Experimental results

In the laboratory, C (Fd-3m, film, diamond, polycrystalline membrane) shows a linear thermal expansion coefficient of 1 10⁻⁶/K. In the laboratory, ZrC (ceramic, 298 to 572 K) shows a linear thermal expansion coefficient of 6.3 10⁻⁶/K.